Laboratory data

| formula | hole mobility [cm²/(V s)], experimental |
|---|---|
| C (Fd-3m, diamond, boron-implanted, cold implantation and rapid annealing at 1723 K) | 400 |
| AlSb (F-43m, 1e+17 carriers per cm³, zincblende, 300 K) | 375 |
| PbTe (2e+18 carriers per cm³, p-type, Au-doped 1.7e-3 at.%, Hall, 300 K) | 940 |
| PbTe (2.6e+18 carriers per cm³, p-type, Au-doped 2.7e-3 at.%, Hall, 77 K) | 7700 |